| composition | activation energy of diffusion [kJ/mol], measured |
|---|---|
| Ge (for Ta, 900 to 1200 K) | 112 |
| MgAl2O4 (lattice diffusion, for Cr, 1673 to 1923 K) | 337 |